Experimental results

composition	density (experimental) [g/cm³]
Mn16(AsO2OH)3(Si12O30)(OH)14 (schallerite, measured specific gravity)	3.37
Ga3PO7 (trigonal, calculated from X-ray cell)	4.843
NiB (orthorhombic, theoretical density from lattice)	7.17
KRuO4 (I41/a)	3.32
Fe (Armco iron, 298 K)	7.87
Ba3MnNb2O9 (perovskite, theoretical density from lattice constants)	6.337
BaBe2Si2O7 (barylite, orthorhombic)	4.07
FeNi2 (awaruite, natural mineral, specific gravity, minor Co, S and SiO2)	8.1
AlN (ceramic, commercial tile, bulk density)	3.23
HF (solid, solid at melting point, 189.6 K)	1.653
Au (approximate, rounded value)	19.3
AmF3	9.56
NH4H2PO3 (P21/c, monoclinic)	1.672
In2Te3 (solid at melting point, 940 K)	5.77
Ti (293 K)	4.526
PrP5O14 (P21/c, monoclinic I)	3.3